Reported measurements

composition	elastic constant C11 (lab-measured) [GPa]
Ba(NO2)2(H2O)	54.2
Be	292.3
LiI (Fm-3m, NaCl structure, adiabatic, 298 K)	29.07
Fe (fcc, 1428 K)	154
V2O3 (298 K)	265
LiF (Fm-3m, rock salt)	117.8
Nb0.767Mo0.233 (Im-3m, bcc, 300 K)	286
Mg (P63/mmc, hcp, 80 K)	63
Li (Im-3m, bcc, adiabatic, 78 K)	14.8
AlPO4 (berlinite)	67
Fe (100 K)	240.8
ZnS (F-43m, sphalerite)	102.9
TlBr0.5I0.5 (293 K)	34.1
U (alpha, 293 K)	214.86
H2O (hexagonal ice, 268 K)	13.8
Mo (bcc)	460